Measured properties

Si (double donor, second donor level (+/++), optical, for Se) by measurement -> defect level below the conduction band 593.2 meV
Si (double donor, +/2+, isolated, ground state 1s(A1), for S) by measurement -> defect level below the conduction band 613.5 meV
Si (double donor, deep A-center (Te+), thermal activation energy, for Te) by measurement -> defect level below the conduction band 365 meV
Ge (donor, 1s(A1) ground state, for Sb) by measurement -> defect level below the conduction band 10.19 meV
GaN (film, donor, Si assignment from binding energy, for Si) by measurement -> defect level below the conduction band 28.8 meV
Si (shallow donor, proton-bombarded, annealed at about 300 C, attributed to atomic hydrogen, for H) by measurement -> defect level below the conduction band 26 meV
Si (double donor, neutral state D0 (0/+), substitutional, for Se) by measurement -> defect level below the conduction band 307 meV
Ge (donor, for O) by measurement -> defect level below the conduction band 17 meV
GaP (deep donor, substitutional on P site, for O) by measurement -> defect level below the conduction band 896 meV
AlN (donor, for Si) by measurement -> defect level below the conduction band 60 meV
GaAs (donor, As site, for Se) by measurement -> defect level below the conduction band 6 meV
ZnS (donor, for Al) by measurement -> defect level below the conduction band 100 meV